Laboratory data

Researchers measured CoCl2 and found that its formation enthalpy is -76 kcal/mol.

Researchers measured ScH2 (from dissociation pressures) and found that its formation enthalpy is -48 kcal/mol.